Reported measurements

Q: What transverse speed of sound has been measured for KMgF3 (Pm-3m, perovskite, Hill average of single-crystal constants, 293 K)?
A: 3.934 km/s.

Task: give the experimental result for Y.
Answer: transverse speed of sound 2.4 km/s

Q: What transverse speed of sound has been measured for V (cubic, along [100], 298 K)?
A: 2.66 km/s.

Task: give the experimental result for Na0.42Ca0.58Al1.58Si2.42O8 (plagioclase, displacement along [0-11], along [011]).
Answer: transverse speed of sound 4.89 km/s

Task: give the experimental result for SrO (Fm-3m, rock salt, Hill average from single-crystal constants, 298 K).
Answer: transverse speed of sound 3.423 km/s

Task: give the experimental result for SiO2 (quartz, displacement along [0001], along [-12-10]).
Answer: transverse speed of sound 5.114 km/s

Q: What transverse speed of sound has been measured for TiO2 (P42/mnm, rutile, polarised along [001], along [110])?
A: 5.405 km/s.

Task: give the experimental result for NaI (along [111], 293 K).
Answer: transverse speed of sound 1.62 km/s